{"formula": "BaTi4O9 (ceramic, commercial dielectric resonator ceramic)", "source": "experimental", "linear thermal expansion coefficient [10⁻⁶/K]": 9.5}